Laboratory data

formula & method & Vickers hardness [GPa] \\
\hline
Si3N4 (ceramic, commercial substrate, likely contains sintering aids) & experiment & 15 \\
ZnO (298 K) & experiment & 2.3 \\
Al2O3 (ceramic, 10 kg load, fine-grained cutting tool, 298 K) & experiment & 17.4 \\
ZnO & experiment & 4.7 \\
TiN (ceramic, load 0.5 N, nanocrystalline, sintered 1200 C at 4 GPa, 1-3% porosity, 293 K) & experiment & 25.3 \\
Y2.97Nd0.03Al5O12 (mean over 0.2-1 kg loads) & experiment & 12 \\
(ZrO2)0.97(Y2O3)0.03 (ceramic, tetragonal, grain size 0.19 um) & experiment & 12.6 \\
Zr2WP2O12 (ceramic, about 97% dense, sintered with MgO additive) & experiment & 4.4 \\
MgO (Fm-3m, (110) face, rock-salt) & experiment & 9.7 \\
Al70Ni15Co15 (decagonal quasicrystal, labelled (P), meaning not explained, 298 K) & experiment & 9.6 \\
Ga2S3 (β, 50 g load) & experiment & 5 \\
Mg & experiment & 0.4 \\
CuAl2 (polycrystal, θ, 49 N load) & experiment & 3.84 \\
TiB2 (ceramic, 94.45% dense, hot pressed) & experiment & 18.3 \\
TiB2 (ceramic, load 5 N, 96% dense, high-pressure sintered from 400 nm powder, 1173 K) & experiment & 9.1 \\
InAs (polycrystal) & experiment & 3.5 \\
Fe50Ni33B17 (amorphous, initial amorphous state before annealing, microhardness) & experiment & 8.71 \\
Al2O3 (ceramic, 10 N load, grain size 2.5 um) & experiment & 20.5 \\
Pd (Fm-3m, fcc) & experiment & 0.461 \\
V (Im-3m, bcc, Meyer hardness, 1.08 HV) & experiment & 0.864 \\
Cr (Im-3m, bcc, Meyer hardness, 1.08 HV) & experiment & 1.404 \\
TiN (ceramic, grain size 30-40 nm, load 0.3 N) & experiment & 29 \\
Al2O3 & experiment & 20 \\
Re (hexagonal) & experiment & 2.45 \\